Reported measurements

Sn (enthalpy of atomisation) was studied experimentally, and its cohesive energy equals 302 kJ/mol.
As measured, Zn (sublimation enthalpy to gaseous atoms) is found to have a cohesive energy of 131 kJ/mol.
As measured, Mn2O3 (atomisation enthalpy at 298 K, 298.15 K) is found to have a cohesive energy of 2267.9 kJ/mol.
U (enthalpy of atomization at 298 K, 298 K) was studied experimentally, and its cohesive energy equals 535.6 kJ/mol.
As measured, Rb (standard enthalpy of atomization at 298 K, 298 K) is found to have a cohesive energy of 81 kJ/mol.
As measured, Ti (heat of sublimation) is found to have a cohesive energy of 471 kJ/mol.
As measured, Fe is found to have a cohesive energy of 390 kJ/mol.
As measured, P (standard atomization enthalpy) is found to have a cohesive energy of 315 kJ/mol.